As measured, NaBePO4 (P21/c, at 671 nm, beryllonite, Li line, least principal value) is found to have a refractive index of 1.5. As measured, LiAlSiO4 (at 589 nm, eucryptite, hexagonal, along c) is found to have a refractive index of 1.5.